Reported measurements

ZrSiO4 (ceramic, corrected to zero porosity, 1473 K) was studied experimentally, and its thermal conductivity equals 3.93 W/(m K).
BeO (ceramic, density 2.8 g/cm3, approximate, 673 K) was studied experimentally, and its thermal conductivity equals 90 W/(m K).
ThO2 (644 K) was studied experimentally, and its thermal conductivity equals 6.21 W/(m K).
Nb3B4 (300 K) was studied experimentally, and its thermal conductivity equals 20.5 W/(m K).
U (293 K) was studied experimentally, and its thermal conductivity equals 25.6 W/(m K).
SiO2 (quartz, along c, 373.2 K) was studied experimentally, and its thermal conductivity equals 8.25 W/(m K).
As measured, ZnO (ceramic, gray, bulk density 5.20 g/cm3, 311 K) is found to have a thermal conductivity of 23.5 W/(m K).
SiC (ceramic, α, ceramic of density 3.14 g/cm3, 873 K) was studied experimentally, and its thermal conductivity equals 49 W/(m K).